compound, source, unit cell
"CeBr3 (P63/m, Y(OH)3 type)", measured, "a = 7.95 Å, c = 4.44 Å"
"Ca(AuF6)2 (P-4, powder)", measured, "a = 5.02 Å, c = 8.43 Å"
Ba4Sm7(Si12N23O)(BN3), measured, "a = 12.16 Å, c = 5.43 Å"
"CoS (P63/mmc, NiAs type)", measured, "a = 3.38 Å, c = 5.16 Å"
"NaI (calculated from density assuming 4 formula units per cubic cell, Avogadro number 6.2e23)", measured, a = 6.47 Å
"YOCl (R-3m, trigonal, YOF type)", measured, "a = 3.78 Å, c = 27.95 Å"
"Cd(IO3)2 (powder, ζ)", measured, "a = 8.47 Å, b = 11.44 Å, c = 14.44 Å"
Pb(UO2)SiO4(H2O) (kasolite), measured, "a = 6.7 Å, b = 6.93 Å, c = 13.25 Å"
"CaAl2Si2O8 (anorthite (triclinic, ordered), mineral, under 10% albite)", measured, "a = 8.18 Å, b = 12.88 Å, c = 14.17 Å"
"Tl0.5Pb0.5Sr2CuO5 (P4/mmm, polycrystal, 1201, metallic sample, furnace-cooled in O2 to 500 C, oxygen nonstoichiometric)", measured, "a = 3.74 Å, c = 9.01 Å"
PbCr2Se4 (hexagonal), measured, c = 3.59 Å
"Pr (Im-3m, β, bcc, high-temperature phase, stable above 1094 K)", measured, a = 4.13 Å
CoAs (modderite), measured, "a = 3.46 Å, b = 5.87 Å, c = 5.29 Å"
"CsGaSnS4 (β, cubic)", measured, a = 13.37 Å
"Pd2MnAl (Pm-3m, B2, doubled cell, twice the B2 cube edge)", measured, a = 6.17 Å
"Li (Im-3m, bcc (A2), 80 K)", measured, a = 3.46 Å
LiAg (CsCl type), measured, a = 3.17 Å
K3Sb (hP8), measured, a = 6.04 Å
MnUO3.84 (cubic), measured, a = 5.26 Å
NH4B5O6(OH)4(H2O)2 (α), measured, "a = 7.12 Å, b = 11.3 Å, c = 7.18 Å"
"Po (α, cP1, 298 K)", measured, a = 3.37 Å
ZrAl, measured, "a = 3.36 Å, b = 10.89 Å, c = 4.27 Å"
"Li2Mg(NH)2 (α, orthorhombic, 298 K)", measured, "a = 9.79 Å, b = 4.99 Å, c = 20.15 Å"
"Pr (Im-3m, β, bcc, above 795 C)", measured, a = 4.13 Å